Values from experiment

[measured] Pt (cubic, 0 K): longitudinal speed of sound = 4.175 km/s
[measured] SiO2 (amorphous, 298 K): longitudinal speed of sound = 5.951 km/s